- PbTe (Fm-3m, halite): static permittivity (measured) 360
- KNO2 (305 K): static permittivity (measured) 25
- K0.95Li0.05Ta0.34Nb0.66O3 (unpoled, heating run, loss tangent 0.083, 298 K): static permittivity (measured) 858
- ZrO2 (approximate): static permittivity (measured) 27
- Na0.8Cd0.1NbO3 (ceramic, poled ceramic, along poling axis (eps33)): static permittivity (measured) 2000
- Ba2Sr2Sm2Ti6.5Ta3.5O28.75 (ceramic, at microwave frequency): static permittivity (measured) 114
- NdGaO3: static permittivity (measured) 20
- KCl (at 100 kHz, 298 K): static permittivity (measured) 4.81
- Al2O3 (R-3c, film, α, polycrystalline film, aerosol-deposited at room temperature): static permittivity (measured) 9.8
- CsCl (Pm-3m, CsCl structure, 200 K): static permittivity (measured) 6.89
- S (orthorhombic, at 75 cm wavelength, along c): static permittivity (measured) 4.66
- Al2O3 (α, at 10 kHz, in the basal plane, 298 K): static permittivity (measured) 9.4
- SiO2 (amorphous, fused silica, at 50 Hz to 100 MHz, 293 to 423 K): static permittivity (measured) 3.8
- HfO2 (film, nanoscale film): static permittivity (measured) 28.5
- GaAs (at 0.1 GHz): static permittivity (measured) 13
- Bi0.37Pb0.63Sc0.37Ti0.6Mn0.01Nb0.02O3 (ceramic, with 3 mol% Fe2O3 added): static permittivity (measured) 535